Measured properties

formula	bond length (experimental) [Å]
CaAl2Si2O8 (P-1, anorthite, mean of T2ozo site, for Si-O)	1.613
Cs2CuCl4 (for Cs-Cl)	3.42